Values from experiment

Task: give the experimental result for Kr (FCC, for Kr-Kr).
Answer: bond length 4.02 Å

Q: What bond length has been measured for TlI (Pm-3m, CsCl type, for Tl-I)?
A: 3.66 Å.

Task: give the experimental result for Ca2MgSi2O7 (P-421m, melilite, mean of 8 distances, for Ca-O).
Answer: bond length 2.577 Å

Q: What bond length has been measured for Mg2SiO4 (Pnma, forsterite, Si-O(3) bond, uncorrected for thermal motion, for Si-O, 1873 K)?
A: 1.628 Å.

Q: What bond length has been measured for FePTa4 (P4/mcc, Nb4CoSi type, for Ta-P)?
A: 2.6 Å.

Task: give the experimental result for Ba6Ti17O40 (C2/c, average around Ti(3) site, for Ti-O).
Answer: bond length 1.972 Å

Q: What bond length has been measured for Cd(Hg2)2Hg3O4(CrO4)2 (P-1, Hg4-O5, mercuric site, for Hg-O)?
A: 2.037 Å.

Q: What bond length has been measured for MgAl2O4 (Fd-3m, spinel, tetrahedral site, for Mg-O)?
A: 1.924 Å.

Task: give the experimental result for V3Pt (Pm-3n, A15, for V-V).
Answer: bond length 2.41 Å

Q: What bond length has been measured for Te (trigonal, within chain, for Te-Te)?
A: 2.83 Å.

Task: give the experimental result for Na2S (Fm-3m, fluorite, for Na-S).
Answer: bond length 2.84 Å

Task: give the experimental result for BaPbO3 (for Pb-O).
Answer: bond length 2.14 Å

Q: What bond length has been measured for GaAs (for Ga-As)?
A: 2.456 Å.

Task: give the experimental result for EuC6 (stage 1 graphite intercalation compound, αβ stacking, for Eu-Eu, in the basal plane).
Answer: bond length 4.31 Å

Q: What bond length has been measured for SnMo5O8 (P21/c, shortest of several distances, for Sn-O)?
A: 2.278 Å.

Q: What bond length has been measured for LiNi0.65Co0.15Mn0.2O2 (R-3m, 3b site, shared with some Ni, for Li-O)?
A: 2.1137 Å.

Q: What bond length has been measured for Al(H2PO4)3 (R-3c, rhombohedral, hydroxyl oxygen (P-OH), for P-O)?
A: 1.569 Å.

Task: give the experimental result for Pu31Rh20 (I4/mcm, average over sites, for Rh-Rh).
Answer: bond length 3.11 Å

Task: give the experimental result for O2Mn2F9 (C2/c, within dioxygenyl cation, for O-O, 123 K).
Answer: bond length 1.1 Å

Q: What bond length has been measured for BaTiO3 (tetragonal perovskite, shortest of three Ba-O distances, for Ba-O)?
A: 2.79 Å.

Task: give the experimental result for XeO2F2 (solid, for Xe-O).
Answer: bond length 1.714 Å

Task: give the experimental result for Cr2O3 (R-3c, corundum, nearest cation-cation pair along [001], for Cr-Cr, along c).
Answer: bond length 2.65 Å

Q: What bond length has been measured for Ba5Si4O12(OH)2 (P4/mnc, Si-O(1), for Si-O)?
A: 1.6 Å.

Q: What bond length has been measured for C60 (Pa-3, powder, simple cubic, 6:5 bond shared by hexagon and pentagon, for C-C, 5 K)?
A: 1.45 Å.

Task: give the experimental result for Pu5Ru3 (I4/mcm, W5Si3 type, for Pu-Pu).
Answer: bond length 2.87 Å

Task: give the experimental result for Be (hcp, for Be-Be).
Answer: bond length 2.25 Å

Task: give the experimental result for Sn (Fd-3m, diamond structure, normal conditions, from measured lattice constant, for Sn-Sn).
Answer: bond length 2.81 Å

Task: give the experimental result for InAs (sphalerite, for In-As).
Answer: bond length 2.62 Å

Task: give the experimental result for Bi3Mn4O12(NO3) (P3, powder, Mn(3)-O(3), for Mn-O).
Answer: bond length 1.89 Å

Q: What bond length has been measured for SiC (β, for Si-C)?
A: 1.89 Å.

Q: What bond length has been measured for Ca2SiO4 (Pnma, olivine, mean over the tetrahedron, for Si-O)?
A: 1.646 Å.

Task: give the experimental result for BaCu2Si2O7 (Pnma, shortest of several, for Ba-O).
Answer: bond length 2.713 Å